Values from experiment

| compound | core-level binding energy [eV], measured |
|---|---|
| Ni (film, Ni 2p3/2, metallic component at corroded Ni-20%Cu surface, for Ni) | 852.4 |
| Ir (4s1/2, for Ir) | 690 |
| Ir (4f7/2, for Ir) | 60.8 |
| Pb (film, 4f7/2, metallic component of partly oxidised ultrathin Pb film on Au, for Pb) | 136.9 |
| InP (2p3/2, for P) | 129.7 |
| Ba0.9Mg0.1MnO3 (powder, 2H hexagonal perovskite, Mn 2p3/2, surface Mn(III) component; minor secondary phases present, for Mn) | 641.4 |
| TiH1.5 (3p, for Ti) | 33.3 |
| (NH4)2TeCl6 (4d, for Te) | 45.3 |